Task: give the experimental result for V0.995Zr0.005 (polycrystal, for Zr, 1578 to 1888 K).
Answer: diffusion prefactor D0 115 cm²/s

Task: give the experimental result for Fe (Im-3m, ferrite (bcc), dilute Fe-C alloys, for C, 788 to 1058 K).
Answer: diffusion prefactor D0 0.0079 cm²/s